composition, source, saturation magnetostriction [10⁻⁶]
"Fe (α, along [100])", measured, 22.2
"Mn0.6Zn0.1Fe2.1O4 (along [100], 300 K)", measured, -14
"Fe0.651Ni0.349 (polycrystal, 87 K)", measured, 30.5
"Fe3O4 (magnetite, along [100], 298 K)", measured, -20